Cd (solid at the melting point) | experimental | volume thermal expansion coefficient 126 10⁻⁶/K
Cu | experimental | volume thermal expansion coefficient 49 10⁻⁶/K
Cu (273 to 373 K) | experimental | volume thermal expansion coefficient 50 10⁻⁶/K
Fe1.6Mg0.4SiO4 (olivine, 673 K) | experimental | volume thermal expansion coefficient 32 10⁻⁶/K